Reported measurements

Q: What Young's modulus has been measured for Zn (P63/mmc, hcp)?
A: 92.2 GPa.

Q: What Young's modulus has been measured for Mo?
A: 324.8 GPa.

Task: give the experimental result for Ni (polycrystal, commercially pure nickel, grade Ni200, 773 K).
Answer: Young's modulus 177 GPa

Task: give the experimental result for Pd77.5Cu6Si16.5 (amorphous).
Answer: Young's modulus 83 GPa

Q: What Young's modulus has been measured for TiB2 (ceramic, approximate, 298 K)?
A: 530 GPa.

Q: What Young's modulus has been measured for BeO (ceramic, sintered ceramic)?
A: 345 GPa.

Task: give the experimental result for Mg (99.8% pure, 293 K).
Answer: Young's modulus 44.7 GPa

Q: What Young's modulus has been measured for Al (fcc, 99.996% pure)?
A: 68.9 GPa.

Q: What Young's modulus has been measured for SiC (ceramic, alpha, hot-pressed, 298 K)?
A: 455 GPa.

Task: give the experimental result for LaB6.
Answer: Young's modulus 402 GPa

Q: What Young's modulus has been measured for Y (P63/mmc, hcp, 298 K)?
A: 63.5 GPa.

Q: What Young's modulus has been measured for Cd (P63/mmc, hcp, 293 K)?
A: 63 GPa.

Q: What Young's modulus has been measured for U0.8Pu0.2O2 (Fm-3m, CaF2 type)?
A: 180 GPa.

Q: What Young's modulus has been measured for Ta (bcc)?
A: 184.56 GPa.

Q: What Young's modulus has been measured for Si (along [110])?
A: 173 GPa.

Task: give the experimental result for LaCoO3 (ceramic).
Answer: Young's modulus 83 GPa